Reported measurements

Na0.4K0.6Cl (at 589 nm) by measurement -> refractive index 1.5
KMg3(AlSi3O10)(OH)2 (C2/m, at 589 nm, phlogopite, greatest principal value) by measurement -> refractive index 1.6
NH4Cl (at 589 nm, sal ammoniac) by measurement -> refractive index 1.6
Ca4MgB12As2O28(H2O)18 (P21/c, at 589 nm, teruggite, middle principal value) by measurement -> refractive index 1.5
Pt(NH3)2Cl2 (at 589 nm, middle principal value) by measurement -> refractive index 1.8
ZnSe (at 550 nm) by measurement -> refractive index 2.6
SrSO4 (at 589 nm, celestite, least principal value) by measurement -> refractive index 1.6
PbWO4 (at 425 nm) by measurement -> refractive index 2.2
LiNbO3 (at 700 nm, uniaxial) by measurement -> refractive index 2.3
BaSO4 (at 589 nm, barite, least principal value) by measurement -> refractive index 1.6
As2S3 (amorphous, at 2500 nm, glass) by measurement -> refractive index 2.4
H2O (at 589 nm, ice I, in the basal plane, 270 K) by measurement -> refractive index 1.3
Tl2Cd2(SO4)3 (at 589 nm) by measurement -> refractive index 1.7
(NH4)AlSi3O8(H2O)0.5 (at 589 nm, buddingtonite, middle principal value) by measurement -> refractive index 1.5
SiO2 (at 589 nm, quartz, synthetic, in the basal plane) by measurement -> refractive index 1.5
ZnBr2 (at 589 nm, middle principal value) by measurement -> refractive index 1.8